Experimental results

MoS2 (film, 3d5/2, on epitaxial graphene/SiC, for Mo) was studied experimentally, and its core-level binding energy equals 229.3 eV.
Mn (2p1/2, for Mn) was studied experimentally, and its core-level binding energy equals 650 eV.
As measured, SnO2 (3s, for Sn) is found to have a core-level binding energy of 885 eV.
As measured, Na (2p1/2, relative to Fermi level, for Na) is found to have a core-level binding energy of 30.6 eV.
PdO (3d5/2, for Pd) was studied experimentally, and its core-level binding energy equals 336.7 eV.
PbO2 (4f7/2, for Pb) was studied experimentally, and its core-level binding energy equals 137.5 eV.
MoS2 (film, 2s, for S) was studied experimentally, and its core-level binding energy equals 226.3 eV.
As measured, S (L3 (2p3/2), for S) is found to have a core-level binding energy of 164 eV.
As measured, CdO (O 1s, standard, for O) is found to have a core-level binding energy of 529.2 eV.
InF3 (1s, for F) was studied experimentally, and its core-level binding energy equals 685 eV.
As measured, Ni (2p3/2, used as calibration reference, for Ni) is found to have a core-level binding energy of 852.5 eV.
As measured, Te (3p3/2, for Te) is found to have a core-level binding energy of 818.5 eV.